| formula | Young's modulus [GPa], lab-measured |
|---|---|
| Ni (modulus in tension) | 207 |
| SiO2 (quartz) | 98 |
| HfN (Fm-3m, rock salt) | 411 |
| Mo (298 K) | 327 |
| Fe (293 K) | 215.5 |
| Cr (extracted whisker, about 1 wt% impurities, along [112], 298 K) | 240 |
| Pt | 159 |
| FeSi | 310 |
| TiC (fibre, tensile modulus) | 450 |
| ZnSe | 67.2 |
| Au (99.99% purity, 473 K) | 75 |
| Al (cubic, 298 K) | 70.27 |
| VC (Fm-3m, NaCl type) | 430 |
| SiC (whiskers, tensile, along whisker axis) | 480 |
| (ZrO2)0.98(Y2O3)0.02 (ceramic, tetragonal, hot pressed, 2 mol% Y2O3 overall from mixed powders) | 203 |
| Zn (polycrystal, 298 K) | 102 |
| Cu (along [100]) | 66.81 |
| Pb(Mg0.2183Nb0.4367Ti0.345)O3 (ceramic, 1/s11 at constant field, perpendicular to poling axis) | 75.4 |
| Pd16Ni64P20 (amorphous) | 106 |
| Cu (polycrystal, cast, 298 K) | 82 |
| Mg2Al4Si5O18 (ceramic, cordierite, 298 K) | 138 |
| Ag (polycrystal, 300 K) | 75.5 |
| Al2O3 (ceramic) | 389 |
| As (rhombohedral, 298 K) | 12.4 |
| C (amorphous, film, ta-C, 88% sp3, hydrogen-free) | 757 |
| BeAl2O4 (alexandrite, Cr-doped laser rod) | 445 |
| Ag (isotropic) | 82.7 |
| Sr8Ga16Ge30 (298 K) | 91.1 |
| MgO (Fm-3m, polycrystal, NaCl type) | 310 |
| Li (Im-3m, bcc) | 11.5 |
| Fe60Ni15P16B6Al3 (amorphous) | 125 |
| Ni (polycrystal, unmagnetised, hard, approximate, 293 K) | 219.2 |